Experimental results

Al (ordinary crystalline material) | experimental | superconducting temperature 1.2 K
UPt3 (single broad transition, approximate; splits by about 50 mK in better samples) | experimental | superconducting temperature 0.5 K
Bi2Sr2Ca2Cu3O10 (tetragonal Bi-2223, optimum oxygen content) | experimental | superconducting temperature 110 K
Cu2Sb | experimental | superconducting temperature 0.085 K
Bi1.7Pb0.3Sr1.9La0.1CuO6 (bulk diamagnetic onset at 100 Oe, as-grown) | experimental | superconducting temperature 43 K
RhBi2 | experimental | superconducting temperature 2.9 K
TiRuP (P-62m, C22 (Fe2P type)) | experimental | superconducting temperature 1.3 K
La1.85Sr0.15CuO4 (onset) | experimental | superconducting temperature 39 K
Hg0.8Tl0.2Ba2Ca2Cu3O8.33 (onset of zero resistance, 1 atm) | experimental | superconducting temperature 138 K
YBa2Cu3O7 (film, detector film on SrTiO3) | experimental | superconducting temperature 85 K
KHgC4 (stage-1 graphite intercalation compound, approximate value) | experimental | superconducting temperature 0.8 K
YNi2B2C (film, onset, c-axis oriented, annealed at 1050 C) | experimental | superconducting temperature 15 K
UCoGe | experimental | superconducting temperature 0.8 K
Ge2La (distorted orthorhombic) | experimental | superconducting temperature 1.49 K
Nb3Al (Pm-3n, polycrystal, A15, unirradiated, arc-melted and annealed, order parameter 0.915) | experimental | superconducting temperature 18.6 K
NbN (film, 5 nm thick granular film) | experimental | superconducting temperature 7.3 K